According to lab measurements, Co(OH)1.2(SO4)0.4 (C6 type (CdI2), subcell, few superstructure lines) has a unit cell of a = 3.13 Å, c = 7 Å.
According to lab measurements, CuErS2 (orthorhombic CuErS2 type) has a unit cell of a = 6.26 Å, b = 13.5 Å, c = 3.92 Å.
In the laboratory, HgGa2S4 (chalcopyrite type) shows a unit cell of a = 5.496 Å.
According to lab measurements, Cs2AgYCl6 (Fm-3m, cubic elpasolite (K2NaAlF6 type)) has a unit cell of a = 10.698 Å.